Measurements on GaP (F-43m, zincblende) yield a unit cell of a = 5.448 Å.
Measurements on Fe90N10 (α') yield a unit cell of a = 2.83 Å, c = 3.12 Å.
Measurements on SrHfO3 (perovskite, distorted perovskite, multiple cell) yield a unit cell of a = 8.15 Å, b = 8.15 Å, c = 8.15 Å.
Measurements on CuY3.33Pb1.5S7 (monoclinic) yield a unit cell of a = 13.025 Å, b = 3.942 Å, c = 12.067 Å.
By experiment, one obtains for Ca9NiCl2(PO4)6 (P63/m, H5_7 type) a unit cell of a = 9.61 Å, c = 6.89 Å.
Measurements on RbReO4 (I41/a, scheelite type) yield a unit cell of a = 5.8 Å, c = 13.17 Å.
By experiment, one obtains for CeNiSn2 (CeNiSi2 type, phase has a Ni-Sn homogeneity range) a unit cell of a = 4.485 Å, b = 17.74 Å, c = 4.485 Å.
By experiment, one obtains for Cr18Mo42Ni40 (P phase (oP56)) a unit cell of a = 16.98 Å, b = 4.752 Å, c = 9.07 Å.
Measurements on Tb3Fe27.0Cr2.0 (powder) yield a unit cell of a = 10.559 Å, b = 8.494 Å, c = 9.666 Å.
Measurements on GdTiO3 (orthorhombic perovskite, Pbnm) yield a unit cell of a = 5.403 Å, b = 5.701 Å, c = 7.674 Å.
By experiment, one obtains for Lu2Co17 (P63/mmc, Th2Ni17 type) a unit cell of a = 8.247 Å, c = 8.093 Å.
By experiment, one obtains for NiMnF6 (R-3, LiSbF6 type) a unit cell of a = 4.91 Å, c = 13.17 Å.